Mo0.5W0.5S2 (A exciton transition energy, exciton binding not added, 300 K) | lab-measured | smallest direct gap 1.86 eV
AlAs (excitonic gap, photoluminescence, 300 K) | lab-measured | smallest direct gap 3.03 eV
ZnSiP2 (I-42d, chalcopyrite, at Gamma, 298 K) | lab-measured | smallest direct gap 2.96 eV
ZnSiAs2 (I-42d, A transition, electroreflectance, 300 K) | lab-measured | smallest direct gap 2.13 eV
PtSb2 (Pa-3, cubic) | lab-measured | smallest direct gap 0.4 eV
BaS (Fm-3m, NaCl structure, at X, 2 K) | lab-measured | smallest direct gap 3.94 eV
GaP (surface barrier photoresponse) | lab-measured | smallest direct gap 2.64 eV
Si (E0' transition at zone centre, optical spectroscopy) | lab-measured | smallest direct gap 3.4 eV
ZrS3 (ZrSe3 type, E perpendicular to b, optical absorption) | lab-measured | smallest direct gap 2.57 eV
CdGa2S4 (I-4, defect chalcopyrite, E perpendicular to c, polarized absorption, in the basal plane) | lab-measured | smallest direct gap 3.27 eV
Ga2O3 (C2/m, β, optical absorption) | lab-measured | smallest direct gap 4.48 eV
Al0.35Ga0.15In0.5P (film, disordered alloy, Γc-Γv, photoreflectance, 12 K) | lab-measured | smallest direct gap 2.45 eV
ReSi1.75 (film, optical measurements, 298 K) | lab-measured | smallest direct gap 0.36 eV
AlSb (F-43m, zincblende, at zone centre, extrapolated to 0 K, 0 K) | lab-measured | smallest direct gap 2.39 eV